Laboratory data

| formula | superconducting temperature [K], measured |
|---|---|
| Y0.9Ge0.1C1.35 (A2C3 structure, cubic) | 10.6 |
| LaNiPO (undoped) | 3 |
| Bi1.6Pb0.4Sr1.9La0.1CuO6 (zero resistance, as-grown, in the basal plane) | 43.3 |
| GdMo6S8 (Chevrel phase) | 1.6 |
| La (lower of two values listed) | 4.8 |
| Bi2Sr2Ca2Cu3O10 (ceramic, Bi-2223, unirradiated, underdoped, intragrain transition) | 106 |
| EuBa2Cu3O7 (orthorhombic, oxygen content 7-x) | 91.1 |
| La1.8Sr0.2CuO4 | 32 |